Values from experiment

| formula | formation enthalpy [kJ/mol], lab-measured |
|---|---|
| Am(OH)3 (crystalline, 241Am, 298.15 K) | -1343.6 |
| Ag2Se (α, third law, from vapour pressures at 1170-1270 K, 298 K) | -40.8 |
| ZrF3 | -1441.6 |
| KNO2 (Cm, monoclinic, 298 K) | -370.2 |
| ZrCl4 | -962.32 |
| TiOSO4 (298 K) | -1637 |
| Fe0.947O (wustite, 298.15 K) | -266.3 |
| Cu3(AsO4)2 (298 K) | -1522.6 |
| AlF3 | -1510 |
| FeSi | -73.6 |
| HfO2 (298 K) | -1113.5 |
| K2Si4O9 (β, 298 K) | -4330.4 |
| NaAlSi2O6 (C2/c, jadeite, 298 K) | -3029.9 |
| SbCl3 (298 K) | -382.7 |
| ZnSe | -163.18 |
| CoS (298 K) | -95.27 |
| CoSi (298 K) | -100 |
| RuS2 | -197 |
| CuSe (P63/mmc, klockmannite, 298 K) | -41.8 |
| BaF2 (298 K) | -1200 |
| UO2(NO3)2(H2O)3 (298.15 K) | -2280.4 |
| TeBr4 (298.15 K) | -184.48 |
| CdS (ZnS type) | -162 |
| LiNO3 (298 K) | -482.2 |